composition	unit cell (lab-measured)
Na5K2Ca(Al6Si6O24)(S5)(SH) (sulfhydrylbystrite)	a = 12.957 Å, c = 10.771 Å
Mg3Pr (Fm-3m, BiF3 type)	a = 7.411 Å
BaTiO3 (tetragonal perovskite, 298 K)	a = 3.995 Å, c = 4.034 Å
CaSO4 (anhydrite)	a = 6.993 Å, b = 6.995 Å, c = 6.245 Å
Cu2Cd (P63/mmc, MgNi2 type)	a = 5 Å, c = 16.17 Å
Se (γ, hP3, 298 K)	a = 4.365 Å, c = 4.958 Å
LaB4 (tetragonal)	a = 7.32 Å, c = 4.181 Å
CaAl2Si2O8 (P6/mmm, hexagonal)	a = 5.1 Å, c = 14.72 Å